Reported measurements

NaCl (Fm-3m, NaCl structure) was studied experimentally, and its band gap equals 8.61 eV.

Cu2Se (Fm-3m, fluorite, direct, uncertain, 300 K) was studied experimentally, and its band gap equals 1.2 eV.